Reported measurements

When GaTe (monoclinic, alternative cell setting with beta 45.4 deg) is measured, the unit cell is a = 23.81 Å, c = 10.48 Å.
When Ni0.72Ti0.16Fe2.12O4 (Fd-3m, polycrystal, spinel, 298 K) is measured, the unit cell is a = 8.364 Å.
When Cu2Te (hexagonal Ch type) is measured, the unit cell is a = 4.24 Å, c = 7.27 Å.
Researchers measured Fe0.655Nb0.345 (P63/mmc, MgZn2 type, Nb-rich phase boundary) and found that its unit cell is a = 4.856 Å, c = 7.93 Å.
When GdBrH0.93 (R-3m) is measured, the unit cell is c = 29.041 Å.
When (NH4)2H3IO6 (phase II, trigonal, 228 K) is measured, the unit cell is a = 13.842 Å, c = 11.157 Å.
When WAl5 (δ, hexagonal MoAl5-type) is measured, the unit cell is a = 4.902 Å.
Researchers measured LiSi2N3 (orthorhombic) and found that its unit cell is a = 9.198 Å, b = 5.307 Å, c = 4.779 Å.
When Ho1.18Fe4B4 (P-4c2, full superstructure period, 298 K) is measured, the unit cell is c = 66.7 Å.
Researchers measured (PbS)1.13TaS2 (orthorhombic misfit layer, PbS sublattice) and found that its unit cell is c = 24 Å.
Researchers measured HBr(H2O)3 (211 K) and found that its unit cell is a = 6.228 Å, b = 5.961 Å, c = 11.722 Å.
When MgSiO3 (GdFeO3-type perovskite, ambient conditions) is measured, the unit cell is a = 4.778 Å, b = 4.93 Å, c = 6.899 Å.